Laboratory data

[experimental] FeMn: magnetic order = antiferromagnetic
[experimental] CoCO3 (canted, with weak ferromagnetic moment): magnetic order = antiferromagnetic